Experimental results

| formula | superconducting temperature [K], lab-measured |
|---|---|
| Mg1.14Mo6.6S8 (hR15 (Mo6PbS8)) | 3.5 |
| Eu0.5La0.5FBiSSe (P4/nmm, polycrystal, approximate, quoted for Se content x from 0.6 to 1) | 4 |
| Nb3Ga (highest reported) | 20.7 |
| HgBa2Ca2Cu3O8 (Hg-1223, tetragonal, oxygen-doped, O8+delta) | 135 |
| LaMo6S8 (Chevrel (PbMo6S8 type)) | 7.1 |
| Li0.9Mo6O17 | 1.9 |
| FeSe (film, onset, few-unit-cell MBE film on SrTiO3 (001), interface-enhanced, not bulk) | 53 |
| Sn0.9Cu0.1 (amorphous, film) | 6.8 |
| Mo3Ge (Pm-3n, A15) | 1.45 |
| Bi2Sr2Ca2Cu3O10 (Bi-2223, maximum reported for the family, reached at n = 3) | 122 |
| Zr75Rh25 (amorphous) | 4.55 |
| BaPb0.75Bi0.25O3 (approximate) | 12 |